Measured properties

Experiments find that SiC (ceramic, sintered with Al2O3 additive, commercial beta-SiC powder, 298 K) has a Vickers hardness of 24 GPa. Experiment gives Nd a Vickers hardness of 0.35 GPa.